Experimental results

Mg (293 to 373 K) | measured | thermal conductivity 159.1 W/(m K)
KAlSi3O8 (orthoclase, monoclinic, tensor component k11, 298 K) | measured | thermal conductivity 2.9 W/(m K)
Bi2S2.91Cl0.09 (Pnma, polycrystal, orthorhombic Bi2S3 type, lattice part, over 90% dense, textured, perpendicular to pressing direction, 298 K) | measured | thermal conductivity 0.545 W/(m K)
Al2O3 (along 60 degrees from hexagonal axis, 500 K) | measured | thermal conductivity 24.2 W/(m K)
Ni (99.9% pure, 293 K) | measured | thermal conductivity 89.6 W/(m K)
BeO (approximate value) | measured | thermal conductivity 230 W/(m K)
ZrSiO4 (ceramic, zircon, 1273 K) | measured | thermal conductivity 4.2 W/(m K)
GdAlO3 (ceramic, 1073 K) | measured | thermal conductivity 3.38 W/(m K)